Experimental results

formula & method & density [g/cm³] \\
\hline
MnSO4(H2O) (C2/c, monoclinic, kieserite type) & experiment & 2.947 \\
NaAlSi2O6 (jadeite, approximate value) & experiment & 3.32 \\
MgAl2O4 (Fd-3m, ceramic, spinel) & experiment & 3.59 \\
BN (F-43m, cubic, zinc blende) & experiment & 3.4863 \\
NbC (face-centred cubic) & experiment & 7.8 \\
FeS2 (pyrite, approximate specific gravity of mineral) & experiment & 5 \\
NaAl3(PO4)2(OH)4(H2O)2 (wardite) & experiment & 2.77 \\
NaCl & experiment & 2.161 \\